composition & method & core-level binding energy [eV] \\
\hline
Ga2O3 (film, β, 2p3/2, for Ga) & experiment & 1117.6 \\
FeS2 (film, 2p1/2, component in mixed corrosion film on steel, for S) & experiment & 164.17 \\
CuIn(Se0.7S0.3)2 (film, 3d5/2, for In) & experiment & 444.5 \\
Ag (3p3/2, for Ag) & experiment & 572.7 \\
Si (Si 2p, approximate, for Si) & experiment & 99 \\
Zr (3d5/2, metal beneath native oxide, for Zr, 298 K) & experiment & 179.1 \\
Rb (4s1/2, for Rb) & experiment & 30 \\
GeO2 (O 1s, charge referenced to adventitious C 1s at 284.6 eV, for O) & experiment & 531.3 \\
CeO2 (Fm-3m, fluorite, 3d5/2, v component, for Ce) & experiment & 882.5 \\
PtO2 (4f7/2, for Pt) & experiment & 75 \\
EuO (4d, relative to vacuum level, for Eu) & experiment & 130.8 \\
Pb (4f7/2, for Pb) & experiment & 136.8 \\
Pt (4p1/2, for Pt) & experiment & 608.4 \\
K4Fe(CN)6 (3p, for Fe) & experiment & 54 \\
Se (trigonal, Se 3d, for Se) & experiment & 55 \\
NaNO3 (1s, for Na) & experiment & 1071.4 \\
NiO (Fm-3m, film, rocksalt, 2p3/2, C 1s at 284.6 eV, Ar+ sputtered, for Ni) & experiment & 854.6 \\
Mn (2p3/2, for Mn) & experiment & 639.4 \\
TiO2 (surface oxide on worn TiB2, for Ti) & experiment & 458.7 \\
(In0.25Ga0.75)2O3 (film, 3d5/2, for In) & experiment & 444.65 \\
K3Cr(NO)(CN)5(H2O) (N 1s, CN group, for N) & experiment & 399 \\
Au (polycrystal, fcc, 4f7/2, for Au) & experiment & 83.6 \\
Cr2O3 (film, 2p3/2, in passive film on Ni superalloy, for Cr) & experiment & 576.1 \\
Bi (4s1/2, for Bi) & experiment & 939 \\